[lab-measured] La0.315Dy0.185Sr0.5CoO3 (rhombohedral perovskite): Curie temperature = 200 K